composition, source, diffusion coefficient [cm²/s]
"CoO (for Co, 1273 K)", measured, 3e-09